Experimental results

compound & method & melting point [°C] \\
\hline
ZrS & experiment & 2100 \\
ThO2 (99.99% pure sample) & experiment & 3300 \\
AsI3 & experiment & 145 \\
ZnAl2S4 & experiment & 1160 \\
HfO2 & experiment & 2758 \\
Ca3Al2O6 (β, cubic) & experiment & 1535 \\
NaAlSiO4 (after nepheline transforms to triclinic form at 1254 C) & experiment & 1526 \\
CrSi (cubic) & experiment & 1475 \\
Bi2Sr2CaCu2O8 (film, Bi-2212, partial melting, DTA peak, thick film on silver, cation ratio 2.09:2.03:0.78:2.11, in 100% O2) & experiment & 889.5 \\
CaAl12O19 (P63/mmc, magnetoplumbite, incongruent) & experiment & 1875 \\
Fe2O3 (hematite) & experiment & 1622 \\
Na2HPO3(H2O)5 & experiment & 53 \\
Tl2PbGeS4 (incongruent) & experiment & 508 \\
Se (gray, hexagonal) & experiment & 220.8 \\
NpF6 & experiment & 54.8 \\
H7P(Mo2O7)6(H2O)28 & experiment & 78 \\
NaF & experiment & 1010 \\
Fe (delta (bcc), 99.9+% purity) & experiment & 1536.5 \\
Na2SiO3(H2O)9 & experiment & 47 \\
ScRu2 (P63/mmc, MgZn2 type) & experiment & 1840 \\
Li2SO4 & experiment & 852 \\
Lu2PbSe4 (congruent) & experiment & 1200 \\
KTeCl3 (congruent) & experiment & 508 \\
GeO2 (rutile) & experiment & 1086 \\